Values from experiment

SiO2 (at 589 nm, low tridymite (α), orthorhombic, least principal value) | measured | refractive index 1.478
C (amorphous, film, at 2000 nm, diamond-like carbon, cathodic arc deposited, 13% sp3) | measured | refractive index 2.12
CuCl2(H2O)2 (Pmna, at 589 nm, C45, greatest principal value) | measured | refractive index 1.742
Na8Al6Si6O24Cl2 (P-43n, at 589 nm, sodalite, mean value, natural mineral) | measured | refractive index 1.48
(Bi2O3)(UO3)2(H2O)3 (at 589 nm, uranosphaerite, greatest principal value) | measured | refractive index 2.05
ZnO (at 488 nm, in the basal plane) | measured | refractive index 2.064
Sb2O3 (at 589.6 nm, orthorhombic (valentinite), greatest principal value) | measured | refractive index 2.35
Nb2O5 (film, conventional deposition, lower packing density) | measured | refractive index 2.03